Experimental results

| composition | saturation magnetisation [T], measured |
|---|---|
| Y3Ga0.8Fe4.2O12 (Ia-3d, garnet, 293 K) | 0.06 |
| Gd2.34Tb0.66Fe5O12 (Ia-3d, garnet) | 0.0137 |
| Fe7Se8 (NiAs type, ordered vacancies, 90 K) | 0.0855 |
| Mn3O4 (body-centred tetragonal, 0 K) | 0.274 |
| Co2FeAl (bulk) | 1.23 |
| (MnO)20(MgO)37(Fe2O3)43 (nominal oxide composition, 300 K) | 0.113 |
| Mg0.75Zn0.1Mn0.45Fe1.7O4 (Fd-3m, ceramic, spinel) | 0.225 |
| MnSi (P213, film, B20, 60 nm (111)-textured single-phase film on Si(111), in-plane field, 5 K) | 0.207 |
| Ni0.77Fe0.23 (nominal 78Ni22Fe, taken as weight percent) | 1.07 |
| BaGa0.6Fe11.4O19 (ceramic, M-type hexaferrite, sintered at 920 C with 3 wt% Bi2O3, about 4-7% porosity, fields to 15 kOe, 298 K) | 0.27997 |
| EuO (Fm-3m, rock salt, low-temperature limit) | 2.38 |
| Ni (Fm-3m, fcc) | 0.641 |
| Ni45Fe55 (film) | 1.7 |
| Ni0.478Fe0.522 (polycrystal, solid solution, composition converted from nominal wt%, annealed in H2 at 1140 C) | 1.55 |
| La0.7Sr0.3MnO3 (rhombohedral perovskite, room-temperature value implied) | 0.553 |
| Ni81Fe19 (saturation flux density) | 1 |
| Co (saturation flux density, 298 K) | 1.8 |
| BaAl0.4Fe11.6O19 (ceramic, M-type hexaferrite, fields up to 20 kOe, about 96% dense, sintered with 3 wt% Bi2O3) | 0.36 |
| Fe3O4 (Fd-3m, magnetite, 298 K) | 0.597 |
| PbFe12O19 (M-type hexagonal ferrite, 298 K) | 0.415 |
| Yb2Pr1Fe4Ga1O12 (film, garnet, epitaxial on (111) GGG, nominal composition) | 0.0386 |
| Co (P63/mmc, hcp, 0 K) | 1.806 |
| Lu2Co17 (P63/mmc, Th2Ni17 type, 298 K) | 1.24 |
| CrBr3 (0 K) | 0.339 |
| Fe0.6Ni0.4 (P4/mmm, film, L1_0) | 1.847 |
| Fe0.224Ni0.776 (78.5 wt% Ni, soft magnetic alloy) | 1.08 |
| Gd2.8Ce0.2Fe5O12 (Ia-3d, garnet) | 0.02 |
| Fe (99.5% engineering iron) | 2.15 |
| CoFe2O4 (298 K) | 0.5 |
| BaFe12O19 (ceramic, M-type hexaferrite, converted from 69.0 emu/g, 298 K) | 0.459 |
| Fe2.4Ti0.6O4 (titanomagnetite, 293 K) | 0.126 |
| Fe76.1Ga11.5Al12.4 (slow cooled from 1000 C) | 1.24 |